Measured properties

FeS2 (298 K) | measured | standard entropy 53 J/(mol K)
HgCl2 (298 K) | measured | standard entropy 146 J/(mol K)
H3BO3 (triclinic, 298 K) | measured | standard entropy 89 J/(mol K)
Zn (hcp, 298 K) | measured | standard entropy 42 J/(mol K)
FeO (Fm-3m, wüstite, actual composition about Fe0.95O, 298.15 K) | measured | standard entropy 61 J/(mol K)
HgO (298 K) | measured | standard entropy 70 J/(mol K)
Cs (298.15 K) | measured | standard entropy 85 J/(mol K)
SeO3 (298.15 K) | measured | standard entropy 92 J/(mol K)
As2S3 (298 K) | measured | standard entropy 164 J/(mol K)
CuO (298.15 K) | measured | standard entropy 43 J/(mol K)
Ag2S (β, 298 K) | measured | standard entropy 150 J/(mol K)
NaCl (halite, 298 K) | measured | standard entropy 72 J/(mol K)
NaCl (298.15 K) | measured | standard entropy 73 J/(mol K)
MoO3 (orthorhombic, 298.15 K) | measured | standard entropy 78 J/(mol K)
Al2O3 (R-3c, corundum, 298 K) | measured | standard entropy 51 J/(mol K)
Al2SiO5 (Pnnm, andalusite, 298 K) | measured | standard entropy 92 J/(mol K)
GeTe (trigonal, 298 K) | measured | standard entropy 89 J/(mol K)
AlN (298 K) | measured | standard entropy 20 J/(mol K)
LiI (cubic, 298 K) | measured | standard entropy 87 J/(mol K)
BaCl2 (α, 298.15 K) | measured | standard entropy 124 J/(mol K)
Na2HPO4 (298 K) | measured | standard entropy 151 J/(mol K)
Li2SiO3 (orthorhombic, 298 K) | measured | standard entropy 80 J/(mol K)
Mg2SiO4 (Pnma, forsterite, assessed for consistency with phase equilibria, 298 K) | measured | standard entropy 94 J/(mol K)
Hg2Br2 (298 K) | measured | standard entropy 218 J/(mol K)
AgNO3 (298 K) | measured | standard entropy 141 J/(mol K)
Bi2O3 (monoclinic) | measured | standard entropy 151 J/(mol K)
Hg2Cl2 (tetragonal) | measured | standard entropy 192 J/(mol K)
Na2O (298 K) | measured | standard entropy 73 J/(mol K)
HfBr4 (cubic, 298 K) | measured | standard entropy 241 J/(mol K)
Sc (298 K) | measured | standard entropy 35 J/(mol K)
Ca12Al14O33 (298 K) | measured | standard entropy 1140 J/(mol K)
Sb4O6 (298.15 K) | measured | standard entropy 221 J/(mol K)